Measured properties

composition & method & melting point [°C] \\
\hline
CaCl2(H2O)6 (trigonal) & experiment & 29.92 \\
Cu2ZnGeS4 (incongruent) & experiment & 1107 \\
Sb2S3 & experiment & 554 \\
P (white α) & experiment & 44 \\
SiO2 (high cristobalite) & experiment & 1720 \\
NH3(H2O) (solid) & experiment & -79 \\
KAlSi3O8 (orthoclase, incongruent, to leucite plus liquid) & experiment & 1150 \\
Nb0.228V0.772 (solid solution, melting-point minimum) & experiment & 1810 \\
FeCl2 & experiment & 670 \\
Cu2MnSnS4 (tetragonal, incongruent) & experiment & 904 \\
InAs (F-43m, zincblende) & experiment & 940 \\
SrZrO3 & experiment & 2800 \\
NbI4 (γ, incongruent) & experiment & 530 \\
ZrBr4 (sublimes at 360 C) & experiment & 450 \\
KAlSi3O8 (potassium feldspar, incongruent, to leucite and melt) & experiment & 1150 \\
BrF5 (solid) & experiment & -60 \\